Laboratory data

By experiment, one obtains for (NH4)3AlF6 (298 K) a density of 1.78 g/cm³. By experiment, one obtains for ScTe (hexagonal, 298 K) a density of 5.65 g/cm³. Measurements on CaMg2.25Al3.5Si1.25O10(OH)2 (xanthophyllite, monoclinic, approximate, natural mineral) yield a density of 3.1 g/cm³. Measurements on TiO2 (P42/mnm, rutile, specific gravity of mineral) yield a density of 4.3 g/cm³. Measurements on V2S3 (specific gravity) yield a density of 4.7 g/cm³. By experiment, one obtains for Mo2N (fcc) a density of 9.46 g/cm³. By experiment, one obtains for BaFe2Al2(PO4)3(OH)3 (P21/m, kulanite, specific gravity) a density of 3.91 g/cm³. By experiment, one obtains for RbSr2Br5 (2.5% Eu-doped) a density of 4.18 g/cm³. By experiment, one obtains for NiFe0.95Ga0.30Al0.75O4 (Fd-3m, spinel) a density of 5.22 g/cm³. By experiment, one obtains for Fe3Al a density of 6.648 g/cm³. Measurements on Na3Bi (P63/mmc, Na3As type) yield a density of 3.7 g/cm³. By experiment, one obtains for La2(Si6O13)(TeO3)2 (monoclinic) a density of 3.917 g/cm³.